Reported measurements

When Si3N4 (ceramic, post-sintered reaction-bonded 1900 °C 3 h, Y2O3 + MgO additives, 298 K) is measured, the thermal conductivity is 100 W/(m K).

Researchers measured Se (amorphous, 80 K) and found that its thermal conductivity is 0.13 W/(m K).

Researchers measured BN (film, hexagonal, 2 layers, suspended, exfoliated, in the basal plane, 300 K) and found that its thermal conductivity is 484 W/(m K).

Researchers measured Mg3Si2O5(OH)4 (polycrystal, serpentine, monoclinic, 298 K) and found that its thermal conductivity is 2.1 W/(m K).

Researchers measured (SnS)1.2(Cu0.02Ti0.98S2)2 (polycrystal, misfit-layered, lattice part, textured polycrystal, in the basal plane, 720 K) and found that its thermal conductivity is 0.56 W/(m K).

Researchers measured Si3N4 (ceramic, hot-pressed 1800 °C, parallel to pressing direction, 3.5 wt% Y2O3 additive, 298 K) and found that its thermal conductivity is 78 W/(m K).

When NaCl (halite, 473 K) is measured, the thermal conductivity is 3.1 W/(m K).

Researchers measured C (graphite, in the basal plane) and found that its thermal conductivity is 1740 W/(m K).

Researchers measured SiO2 (quartz, 283 K) and found that its thermal conductivity is 8.8 W/(m K).

Researchers measured Si (polycrystal, 298 K) and found that its thermal conductivity is 136 W/(m K).

Researchers measured Al2O3 (R-3c, corundum (ruby), ruby, about 0.05% Cr; 60-deg orientation, 373 K) and found that its thermal conductivity is 25 W/(m K).

When Pt (873 K) is measured, the thermal conductivity is 76 W/(m K).

Researchers measured Zn (573 K) and found that its thermal conductivity is 101 W/(m K).

When MgSO4(H2O)7 (273 K) is measured, the thermal conductivity is 2.4 W/(m K).

Researchers measured SrTiO3 (La-doped, 1000 K) and found that its thermal conductivity is 3.2 W/(m K).

When TiO2 (100 K) is measured, the thermal conductivity is 20 W/(m K).